{"formula": "Na2CsC60 (primitive cubic)", "source": "experimental", "superconducting temperature [K]": 12}
{"formula": "PdTe2", "source": "experimental", "superconducting temperature [K]": 1.69}
{"formula": "CaC6 (bulk sample)", "source": "experimental", "superconducting temperature [K]": 11.5}
{"formula": "YBa2Cu3O7 (orthorhombic 1-2-3, approximate value, oxygen content nominally near 7)", "source": "experimental", "superconducting temperature [K]": 90}
{"formula": "VN (Fm-3m, NaCl type)", "source": "experimental", "superconducting temperature [K]": 8.8}
{"formula": "Rb2KC60 (fcc, sample No. 2, nominal composition)", "source": "experimental", "superconducting temperature [K]": 26.4}
{"formula": "ErBa2Cu3O6.82 (orthorhombic, resistive midpoint, as grown in O2)", "source": "experimental", "superconducting temperature [K]": 92.4}
{"formula": "Ga (II', metastable, after pressure of at least 35 kbar was removed)", "source": "experimental", "superconducting temperature [K]": 7.5}
{"formula": "Ca3Ir4Sn13 (Pr3Rh4Sn13 type, cP40)", "source": "experimental", "superconducting temperature [K]": 7.1}
{"formula": "V3Ga (approximate value)", "source": "experimental", "superconducting temperature [K]": 14.5}
{"formula": "Pb", "source": "experimental", "superconducting temperature [K]": 7.196}
{"formula": "Bi2Sr2CaCu2O8 (Bi-2212)", "source": "experimental", "superconducting temperature [K]": 95}